[experimental] RbI (Fm-3m, rocksalt, low-temperature limit): bulk modulus = 13.3 GPa
[experimental] Al (cubic, from single-crystal elastic constants, 298 K): bulk modulus = 76.4 GPa
[experimental] CaCO3 (R-3c, calcite, adiabatic, Hill average of single-crystal stiffnesses, 298 K): bulk modulus = 74.68 GPa
[experimental] Ni (Fm-3m, fcc): bulk modulus = 186 GPa
[experimental] Ti (P63/mmc, α (hcp), 293 K): bulk modulus = 108.4 GPa
[experimental] Ru (Reuss value from single-crystal elastic constants, 298 K): bulk modulus = 310.6 GPa
[experimental] SrO (from single-crystal elastic constants, 80 K): bulk modulus = 87.7 GPa
[experimental] SiO2 (quartz): bulk modulus = 37.1 GPa
[experimental] NaF (villiaumite, isothermal): bulk modulus = 46.7 GPa
[experimental] Ta: bulk modulus = 196.3 GPa
[experimental] GaAs (F-43m, zincblende, 300 K): bulk modulus = 75.5 GPa
[experimental] MnTe2 (marcasite): bulk modulus = 36 GPa
[experimental] CaF2 (cubic, from single-crystal elastic constants, 293 K): bulk modulus = 83.1 GPa
[experimental] Ca3Al2(SiO4)3 (Ia-3d, grossular garnet, adiabatic, 600 K): bulk modulus = 163.3 GPa
[experimental] Li (78 K): bulk modulus = 13.3 GPa
[experimental] Si: bulk modulus = 99.9 GPa
[experimental] Rh (fcc): bulk modulus = 275 GPa
[experimental] PbTe (Fm-3m, rocksalt, 298 K): bulk modulus = 45.6 GPa
[experimental] CaF2 (polycrystal, cubic, isotropic average from single-crystal data, 293 K): bulk modulus = 88 GPa
[experimental] FeTiO3 (ilmenite, 298 K): bulk modulus = 170 GPa
[experimental] NaCl0.885Br0.115 (Fm-3m, rock salt, isothermal, from single-crystal elastic constants, 300 K): bulk modulus = 22.8 GPa
[experimental] GaP (cubic): bulk modulus = 89 GPa
[experimental] Fe0.548Ni0.452 (paramagnetic-state modulus): bulk modulus = 136 GPa
[experimental] KAlSi3O8 (K-feldspar, K0' = 4): bulk modulus = 58.3 GPa